Experiments find that Fe0.5Ni0.5U6 has a superconducting temperature of 2.3 K.
Experiment gives Ti75Nb15Ta10 (polycrystal, nominal composition, cast and homogenized) a superconducting temperature of 6.7 K.